Experimental results

formula	hole mobility (lab-measured) [cm²/(V s)]
Sb2Se3 (orthorhombic, p-type)	42
CdSnAs2 (I-42d, chalcopyrite, 300 K)	190